Measured properties

Experiments find that Si ((111) face, flat-band barrier, vacuum-cleaved surface, with Co) has a Schottky barrier for electrons of 0.81 eV.

Experiments find that ZnO ((000-1) face, low defect density, remote oxygen plasma cleaned, ideality factor 1.30, with Au) has a Schottky barrier for electrons of 0.48 eV.

Experiment gives SiC (P63mc, (0001) face, 6H, n-type, interface formed at 400 C, with Cu) a Schottky barrier for electrons of 1.18 eV.

Experiments find that Si (n-type by convention, with PtSi) has a Schottky barrier for electrons of 0.87 eV.

Experiments find that SiC (P63mc, (0001) face, 4H, as deposited, with Ti) has a Schottky barrier for electrons of 1.15 eV.

Experiments find that SiC (P63mc, film, (0001) face, 4H, n-type epilayer, Si face, ideality factor 1.09, with Ni, 298 K) has a Schottky barrier for electrons of 1.6 eV.

Experiments find that AlAs ((100) face, MBE (1x1) surface, with Al) has a Schottky barrier for electrons of 0.97 eV.

Experiments find that GaN (film, n-type, HCl-treated surface, annealed at 400 C, ideality 1.25, with Pt) has a Schottky barrier for electrons of 1.01 eV.

Experiment gives ZnO (film, MOCVD film, Ag-ZnO-Ag MSM detector, with Ag) a Schottky barrier for electrons of 0.84 eV.

Experiments find that GaAs ((100) face, n-type, with Pb) has a Schottky barrier for electrons of 0.8 eV.

Experiments find that InP ((100) face, n-type, chemically etched surface, with Au, 300 K) has a Schottky barrier for electrons of 0.43 eV.

Experiments find that GaAs ((100) face, n-type, MBE-grown, c(2x8) starting surface, with Ag) has a Schottky barrier for electrons of 0.83 eV.

Experiment gives GaAs (n-type, with Al) a Schottky barrier for electrons of 0.93 eV.

Experiment gives Ge (n-type; average where reported values spread, with Cu, 300 K) a Schottky barrier for electrons of 0.5 eV.

Experiments find that GaAs (film, (001) face, 2e+17 carriers per cm³, n-type, (4x6) Ga-rich surface, 1x6 interfacial superstructure, with Sb) has a Schottky barrier for electrons of 0.8 eV.

Experiments find that SiC (P63mc, (0001) face, 4H, as deposited, with Ni) has a Schottky barrier for electrons of 1.65 eV.